Reported measurements

- Y (P63/mmc, hexagonal close packed, average of several determinations, 298 K): unit cell (measured) a = 3.647 Å, c = 5.732 Å
- NbGe0.159 (Pm-3n, powder, β-W): unit cell (measured) a = 5.176 Å
- Cs2LiYbCl6 (Fm-3m, elpasolite (cubic K2NaAlF6 type)): unit cell (measured) a = 10.418 Å
- ThSn3 (Pm-3m, L1_2): unit cell (measured) a = 4.719 Å
- Cu3PS4 (enargite, 300 K): unit cell (measured) a = 7.296 Å, b = 6.319 Å, c = 6.072 Å
- YCa2Zr2Fe3O12 (Ia-3d, garnet): unit cell (measured) a = 12.684 Å
- Lu3Al5O12 (Ia-3d, garnet): unit cell (measured) a = 11.916 Å
- Ca2Al2Si3O10(OH)2 (prehnite): unit cell (measured) a = 4.65 Å, b = 5.49 Å, c = 18.52 Å
- NaAlSi2O6(H2O) (S6_1): unit cell (measured) a = 13.71 Å
- Tb(OH)2Cl (1s monoclinic): unit cell (measured) c = 6.65 Å
- Sn (I41/amd, powder, βSn, solidified from Ni-P-Sn melt, 0.7 at.% Ni): unit cell (measured) a = 5.831 Å, c = 3.181 Å
- Hf4Al3 (P-6, Zr4Al3 type): unit cell (measured) a = 5.343 Å, c = 5.422 Å
- Na14Nb12O37(H2O)32: unit cell (measured) a = 10.01 Å, b = 12.13 Å, c = 12.61 Å
- RbMnCl3 (Pm-3m, cubic perovskite, high-pressure phase quenched to ambient conditions): unit cell (measured) a = 5.058 Å
- Cu3As (β-domeykite, hexagonal): unit cell (measured) a = 7.14 Å, c = 7.32 Å
- TbB12 (Fm-3m, UB12 type): unit cell (measured) a = 7.505 Å
- NH4ClO4 (BaSO4 type, form stable below 240 C): unit cell (measured) a = 9.2 Å, b = 5.82 Å, c = 7.45 Å
- ZnTe (zincblende, 300 K): unit cell (measured) a = 6.1 Å
- Sm2SnS5 (orthorhombic): unit cell (measured) a = 11.276 Å
- La2CuO4 (ceramic, orthorhombic, distorted K2NiF4 type, 295 K): unit cell (measured) a = 5.361 Å, b = 13.151 Å, c = 5.408 Å
- Na3MgBr(CO3)2 (northupite type, synthetic): unit cell (measured) a = 14.2 Å
- LiPO3 (monoclinic): unit cell (measured) a = 16.49 Å, b = 5.427 Å, c = 13.12 Å
- HBr(H2O)3 (211 K): unit cell (measured) a = 6.228 Å, b = 5.961 Å, c = 11.722 Å
- HfMn2 (P63/mmc, MgZn2 type (C14)): unit cell (measured) a = 5.007 Å, c = 8.237 Å
- Fe (Im-3m, film, bcc, epitaxial on GaAs (110), about 100 layers): unit cell (measured) a = 2.82 Å
- CeB6 (polycrystal): unit cell (measured) a = 4.14 Å
- Tb4O7 (Fm-3m, cubic): unit cell (measured) a = 5.29 Å
- NaInSnS4 (powder, hexagonal, indexed in cell with tripled c): unit cell (measured) a = 3.719 Å, c = 25.667 Å
- AuAl2 (cF12): unit cell (measured) a = 5.997 Å
- ZrSe3 (ZrSe3 type, variant A): unit cell (measured) a = 5.411 Å, b = 3.749 Å, c = 9.444 Å
- Ho2O2S (P-3m1, La2O3 type): unit cell (measured) a = 3.782 Å, c = 6.58 Å
- BaCe0.9Y0.1O3 (powder, orthorhombically distorted perovskite, pseudocubic cell parameter, oxygen content 3-delta): unit cell (measured) a = 4.372 Å